Reported measurements

As measured, Pd (Fm-3m, fcc, 298 K) is found to have a resistivity of 10 μΩ cm. W was studied experimentally, and its resistivity equals 5.5 μΩ cm. As measured, Cu0.2836Ni0.7164 (273 K) is found to have a resistivity of 40 μΩ cm. C16HNO3 (conductivity, stage 2, in the basal plane, 300 K) was studied experimentally, and its resistivity equals 2.9 μΩ cm. Dy (hexagonal, 298 K) was studied experimentally, and its resistivity equals 91 μΩ cm. Ru (bulk) was studied experimentally, and its resistivity equals 7.6 μΩ cm. Pr (polycrystal, 573.2 K) was studied experimentally, and its resistivity equals 96 μΩ cm. As measured, Mo0.819Re0.181 (1773 K) is found to have a resistivity of 72 μΩ cm. U (orthorhombic, 298 K) was studied experimentally, and its resistivity equals 31 μΩ cm. Eu (ideal, residual resistivity subtracted, 295 K) was studied experimentally, and its resistivity equals 89 μΩ cm. Fe (pure iron thermocouple extension wire, 293 K) was studied experimentally, and its resistivity equals 11 μΩ cm. Cu0.683Ni0.317 (polycrystal, 350 K) was studied experimentally, and its resistivity equals 37 μΩ cm. As measured, Sc (residual resistivity subtracted, 150 K) is found to have a resistivity of 21 μΩ cm. C (graphite, electrical conductivity, in the basal plane) was studied experimentally, and its resistivity equals 33 μΩ cm. As measured, YB4 (as-grown, along c, 298 K) is found to have a resistivity of 31 μΩ cm. As measured, Cu (Fm-3m, fcc, annealed) is found to have a resistivity of 1.7 μΩ cm. As measured, Zn (P63/mmc, hcp, 293 K) is found to have a resistivity of 6 μΩ cm. As measured, Ir (Fm-3m, fcc, 298 K) is found to have a resistivity of 4.7 μΩ cm. As measured, NbSi2 (film, formed by ion-beam-induced silicidation) is found to have a resistivity of 60 μΩ cm. As measured, Cu (commercial purity, 293.15 K) is found to have a resistivity of 1.7 μΩ cm. As measured, Cu0.1403Au0.8597 (273 K) is found to have a resistivity of 7.2 μΩ cm. As measured, Ho (ideal, residual resistivity subtracted, 273 K) is found to have a resistivity of 74 μΩ cm. Co (bulk) was studied experimentally, and its resistivity equals 6.2 μΩ cm. Fe (commercial-purity iron) was studied experimentally, and its resistivity equals 10 μΩ cm.